Reported measurements

(Mg0.84Fe0.16)2SiO4 (β, wadsleyite, against Fe metal; octahedral Fe2+, 77% of area; quenched from 15.5 GPa, for Fe, 298 K) was studied experimentally, and its isomer shift equals 1.1 mm/s.
K4Fe(CN)6(H2O)3 (relative to metallic iron, for Fe, 298 K) was studied experimentally, and its isomer shift equals -0.045 mm/s.
Te (125Te, against ZnTe, for Te) was studied experimentally, and its isomer shift equals 0.57 mm/s.
Lu2Fe14B (8j2 site, vs 57Co in Pd source, for Fe, 298 K) was studied experimentally, and its isomer shift equals -0.11 mm/s.
K2SnCl4(H2O) (relative to BaSnO3 source at room temperature, for Sn, 80 K) was studied experimentally, and its isomer shift equals 3.7 mm/s.
Fe2O3 (α, relative to sodium nitroprusside (SNP), for Fe) was studied experimentally, and its isomer shift equals 0.61 mm/s.
As measured, SnS (relative to BaSnO3, for Sn, 78 K) is found to have an isomer shift of 3.3 mm/s.
SnO2 (119Sn, against BaSnO3 at 300 K, for Sn) was studied experimentally, and its isomer shift equals 0 mm/s.
As measured, Cu (dilute Au impurity in host (197Pt-doped), relative to Au metal, for Au, 4.2 K) is found to have an isomer shift of 4.4 mm/s.
AuCs (relative to Au in Pt (197Au, 77 keV), for Au) was studied experimentally, and its isomer shift equals 7.1 mm/s.
Y2Fe14B (16k1 site, vs alpha-Fe, for Fe, 298 K) was studied experimentally, and its isomer shift equals -0.05 mm/s.
SmS (relative to 149Eu in EuF3 source, for Sm) was studied experimentally, and its isomer shift equals -0.72 mm/s.